By experiment, one obtains for AlN (ceramic, insulating substrate material) a linear thermal expansion coefficient of 4.4 10⁻⁶/K.
By experiment, one obtains for MgSiO3 (clinoenstatite, 573 to 973 K) a linear thermal expansion coefficient of 14 10⁻⁶/K.